Laboratory data

composition & method & formation enthalpy [kJ/mol] \\
\hline
CsAl(SO4)2(H2O)12 (298 K) & experiment & -6094.8 \\
ThOI2 (298 K) & experiment & -992.4 \\
Nd2O3 (298 K) & experiment & -1809.4 \\
TeO2 (tellurite, orthorhombic, 298 K) & experiment & -325.3 \\
LiOH(H2O) & experiment & -788 \\
SrCO3 (298 K) & experiment & -1168 \\
MgS (niningerite, 298.15 K) & experiment & -348 \\
Al4C3 (hexagonal, 298 K) & experiment & -209.2 \\
KF (298 K) & experiment & -569.5 \\
(Mg(OH)2)3MgCl2(H2O)7 (298 K) & experiment & -5593.8 \\
InBr (TlI type) & experiment & -175 \\
Na2U2O7 (298.15 K) & experiment & -3196.1 \\
Fe7Si8O22(OH)2 (grunerite, 298 K) & experiment & -9631.5 \\
SbCl3 (298.15 K) & experiment & -381.1 \\
FeF3 & experiment & -1020 \\
NaAlSi3O8 (low albite, 298 K) & experiment & -3922 \\